{"formula": "CuInGeS4 (tetragonal)", "source": "measured", "unit cell": "c = 10.028 Å"}